As measured, Zr (1000 K) is found to have a thermal conductivity of 0.216 W/(cm K).
AlAs (F-43m, zincblende) was studied experimentally, and its thermal conductivity equals 0.8 W/(cm K).
As measured, Zn (commercial purity, 298 K) is found to have a thermal conductivity of 1.1 W/(cm K).
As measured, GaSb (298 K) is found to have a thermal conductivity of 0.4 W/(cm K).
As measured, Cu2O (99.96% pure, large single crystal, 299.6 K) is found to have a thermal conductivity of 0.0558 W/(cm K).
As measured, Ag (Fm-3m, fcc, 298 K) is found to have a thermal conductivity of 4.2 W/(cm K).
Na0.804WO3 (first run, along [100], 512 K) was studied experimentally, and its thermal conductivity equals 0.183 W/(cm K).
As measured, CaF2 (lattice part, 273 K) is found to have a thermal conductivity of 0.11 W/(cm K).